Reported measurements

compound, source, superconducting temperature [K]
YbAlB4 (β), experimental, 0.085
YBa2Cu3O6.9, experimental, 92
Tl2Ba2CaCu2O8, experimental, 119
"TaS2 (2H, thick-layer limit of exfoliated flakes)", experimental, 0.5
"Nb (resistance ratio 280, quenched from 1000 C)", experimental, 9.2
Dy1.2Mo6Se8 (Chevrel), experimental, 5.8
Sr2RuO4 (residual resistivity ratio 576), experimental, 1.3
"YBa2Cu3O7 (film, onset, on CeO2-buffered Ni tape, 1 K transition width)", experimental, 89
"K2FeC60 (powder, fcc, nominal composition, from Fe3+ chloride)", experimental, 15
Nd1.6Sr0.2Ce0.2CuO4, experimental, 27
"Bi2Sr2CaCu2O8 (Bi2212, optimally doped, onset, oxygen content 8+delta)", experimental, 90
GdBa2Cu3O7 (Gd-123), experimental, 94